Experiments find that CrCl2 (298 K) has a formation enthalpy of -97 kcal/mol.

Experiment gives Ag2SO4 (298 K) a formation enthalpy of -170.8 kcal/mol.